Measured properties

Experiments find that BP (F-43m, zincblende, 300 K) has a zone-centre LO phonon of 103.4 meV. Experiment gives GaP (heavily doped p-n junction, 4.2 K) a zone-centre LO phonon of 51 meV. Experiments find that ZnO (P63mc, wurtzite, 4 K) has a zone-centre LO phonon of 70.2 meV. Experiments find that TlCl (from hot-exciton oscillation period, 1.8 K) has a zone-centre LO phonon of 22 meV.